UPdIn has no bandgap: it is a metal. UAgCu4 is a metal, with no bandgap.